Measured properties

Task: give the experimental result for Ar (Fm-3m, fcc).
Answer: cohesive energy 0.08 eV per atom

Task: give the experimental result for InF3.
Answer: cohesive energy 4.31 eV per atom

Q: What cohesive energy has been measured for LiF (Fm-3m, NaCl structure)?
A: 4.39 eV per atom.

Task: give the experimental result for In (0 K).
Answer: cohesive energy 2.52 eV per atom

Q: What cohesive energy has been measured for Sn (tetragonal)?
A: 3.14 eV per atom.

Task: give the experimental result for TaN (hexagonal, atomization enthalpy at 298 K, 298 K).
Answer: cohesive energy 7.8 eV per atom

Q: What cohesive energy has been measured for I (enthalpy of atomization at room temperature, 298 K)?
A: 1.11 eV per atom.

Task: give the experimental result for C (diamond).
Answer: cohesive energy 7.3 eV per atom

Q: What cohesive energy has been measured for Li2O?
A: 4.033 eV per atom.

Q: What cohesive energy has been measured for Re?
A: 8.1 eV per atom.

Q: What cohesive energy has been measured for Co (hexagonal)?
A: 4.39 eV per atom.

Q: What cohesive energy has been measured for O (solid, heat of atomization of solid at melting point)?
A: 2.6 eV per atom.

Task: give the experimental result for In2O3.
Answer: cohesive energy 4.49 eV per atom

Q: What cohesive energy has been measured for Ge (diamond, sublimation enthalpy at 298 K, 298 K)?
A: 3.907 eV per atom.

Q: What cohesive energy has been measured for Ti (sublimation heat at 25 °C, 298 K)?
A: 4.864 eV per atom.

Task: give the experimental result for Te.
Answer: cohesive energy 2 eV per atom

Q: What cohesive energy has been measured for Y?
A: 4.4 eV per atom.

Task: give the experimental result for Pd (0 K).
Answer: cohesive energy 3.89 eV per atom

Q: What cohesive energy has been measured for I2?
A: 1.111 eV per atom.

Q: What cohesive energy has been measured for Ho (P63/mmc, hcp)?
A: 3.1 eV per atom.

Task: give the experimental result for Y (0 K).
Answer: cohesive energy 4.45 eV per atom

Task: give the experimental result for C (graphite).
Answer: cohesive energy 7.37 eV per atom

Q: What cohesive energy has been measured for Mg (hexagonal)?
A: 1.51 eV per atom.

Q: What cohesive energy has been measured for PtI4?
A: 2.22 eV per atom.

Q: What cohesive energy has been measured for I (enthalpy of atomization at 298 K, 298 K)?
A: 1.106 eV per atom.

Q: What cohesive energy has been measured for Ni?
A: 4.4463 eV per atom.

Q: What cohesive energy has been measured for NbC (Fm-3m, NaCl type)?
A: 8.16 eV per atom.

Task: give the experimental result for Co3O4 (cubic, 0 K).
Answer: cohesive energy 4.6535 eV per atom

Task: give the experimental result for Tl (0 K).
Answer: cohesive energy 1.87 eV per atom

Q: What cohesive energy has been measured for TiC (sum of elemental cohesive energies and formation heat)?
A: 7.07 eV per atom.

Q: What cohesive energy has been measured for Er (hexagonal)?
A: 3.29 eV per atom.

Task: give the experimental result for Ar (Fm-3m, fcc, extrapolated to 0 K and zero pressure, 0 K).
Answer: cohesive energy 0.08 eV per atom